MgSiO3 (clinoenstatite, 573 to 973 K) by measurement -> linear thermal expansion coefficient 14 10⁻⁶/K
BeO (mean from room temperature to an upper limit between 1205 and 1580 C) by measurement -> linear thermal expansion coefficient 9.5 10⁻⁶/K
LaB6 (298 to 1273 K) by measurement -> linear thermal expansion coefficient 5.8 10⁻⁶/K
Nb (873 K) by measurement -> linear thermal expansion coefficient 8.2 10⁻⁶/K